## Mn2SiS4 (olivine)
Experimental results
unit cell: a = 12.65 Å, b = 7.424 Å, c = 5.928 Å

## Na4FeO4 (powder, triclinic)
Experimental results
unit cell: a = 8.48 Å, b = 5.76 Å, c = 6.56 Å

## Pu (δ', tetragonal, 750 K)
Experimental results
unit cell: a = 3.339 Å, c = 4.446 Å

## BaAl4Fe8O19 (P63/mmc, magnetoplumbite-type hexaferrite)
Experimental results
unit cell: a = 5.881 Å, c = 23.165 Å